[experimental] AlAs (F-43m, zincblende, indirect, cryogenic temperature): band gap = 2.23 eV
[experimental] InP (zincblende, direct, 298 K): band gap = 1.35 eV
[experimental] Cu2O (optical transmission, 77 K): band gap = 2.17 eV
[experimental] AgAlTe2 (I-42d, chalcopyrite): band gap = 2.2 eV
[experimental] InP (film, p-type (Zn-doped), heteroepitaxial, band-to-band emission peak, photoluminescence, 13 K): band gap = 1.42 eV
[experimental] YFeO3 (n-type): band gap = 2.6 eV
[experimental] GaAs (thermal band gap, 300 K): band gap = 1.47 eV
[experimental] CdTlSe2 (α (trigonal), thermal gap, conductivity): band gap = 0.4 eV
[experimental] CuFeS2: band gap = 0.5 eV
[experimental] GaSb (F-43m, zincblende, direct, extrapolated to 0 K, 0 K): band gap = 0.81 eV
[experimental] In0.19Ga0.81As0.92P0.08 (polycrystal, 1e+17 carriers per cm³, direct, n-type Te-doped, cathodoluminescence, 300 K): band gap = 1.27 eV
[experimental] CdSe (direct, 300 K): band gap = 1.8 eV
[experimental] C60 (solid C60 (fullerite), quasiparticle gap, photoemission and inverse photoemission): band gap = 2.3 eV
[experimental] CsNdTa2O7 (powder): band gap = 4.4 eV
[experimental] K2Au2Ge2Se6 (monoclinic): band gap = 2.33 eV
[experimental] ZnTe (298 K): band gap = 2.26 eV
[experimental] Li2ZnSiS4 (orthorhombic): band gap = 3.9 eV
[experimental] Cu2O (direct, 300 K): band gap = 2.17 eV
[experimental] CuCl (direct): band gap = 3.4 eV
[experimental] CdSe (lightly doped, 300 K): band gap = 1.7 eV
[experimental] BiOBr (approximate value): band gap = 2.6 eV
[experimental] Pr3Ge2S8I (monoclinic): band gap = 2.9 eV
[experimental] FePS (P21/c, ceramic, arsenopyrite type, thermal gap, from data above 500 K, resistivity versus temperature): band gap = 0.25 eV
[experimental] CdSnAs2 (I-42d, chalcopyrite, direct, 298 K): band gap = 0.26 eV